Measured properties

compound, source, melting point [°C]
MoB2, experimental, 2280
SiO2, experimental, 1720
"Gd (β, bcc)", experimental, 1310
P2F4, experimental, -86
"Fe3O4 (magnetite, approximate)", experimental, 1590
Tl3CrF6, experimental, 785
Lu2O3 (cubic), experimental, 2490
Zr5Ge3, experimental, 2330
"LiCe(SO4)2 (incongruent, approximate)", experimental, 700
BaThO3, experimental, 2300
PuSi2, experimental, 1640
Na3CrCl6, experimental, 620